Experimental results

- Ca4.306Mn1.130Fe0.559Al0.024Si5.985O18 (at 589 nm, bustamite, middle principal value): refractive index (measured) 1.663
- SiO2 (amorphous, at 589 nm, fused silica, 293 K): refractive index (measured) 1.45
- K (at 313 nm): refractive index (measured) 0.392
- KAlSi3O8 (microcline, visible): refractive index (measured) 1.52
- SiO2 (P43212, at 589 nm, low cristobalite, along c): refractive index (measured) 1.482
- AlF3 (amorphous, film, at 550 nm, packing density 0.64 (35 C)): refractive index (measured) 1.38
- CaB6O10(H2O)4 (at 589 nm, nobleite, least principal value): refractive index (measured) 1.5
- GaSb (at the photon energy of the band gap, 298 K): refractive index (measured) 3.82
- CsIn(SO4)2(H2O)12 (at 718 nm, alum, relative to air, 290 to 295 K): refractive index (measured) 1.4609
- LaF3 (film, at 600 nm): refractive index (measured) 1.6
- Ca4(OH)2Si6O15(H2O)3 (at 589 nm, gyrolite, in the basal plane): refractive index (measured) 1.545
- ZnO (P63mc, at 589 nm, zincite, natural mineral, contains Mn, along c): refractive index (measured) 2.029
- InN (long wavelength): refractive index (measured) 3.05
- MnMgSi2O6 (P21/c, at 589 nm, kanoite, natural, Mn1.02Mg0.88Fe0.10, middle principal value): refractive index (measured) 1.717
- CaGe2Ga2O8 (at 589 nm, middle principal value): refractive index (measured) 1.71
- CaFe3Si2O9H (at 589 nm, ilvaite, mean index): refractive index (measured) 1.89
- CaAl2Si2O8 (P-1, at 589 nm, anorthite, middle principal value): refractive index (measured) 1.585
- K4Ca(Si2O5)3 (at 589 nm, middle principal value): refractive index (measured) 1.541
- FeWO4 (P2/c, ferberite, in infrared light, least principal value): refractive index (measured) 2.255
- Eu (at 633 nm): refractive index (measured) 1.15
- SiO2 (amorphous, at 404.7 nm, vitreous silica, type III silica, 744 K): refractive index (measured) 1.476
- Gd2O3 (median index): refractive index (measured) 1.96
- MgGa2O4 (at 1544 nm, spinel, doped with 0.143 at.% Ni): refractive index (measured) 1.85
- Ca2Mn(AsO4)2(H2O)2 (at 589 nm, brandtite): refractive index (measured) 1.711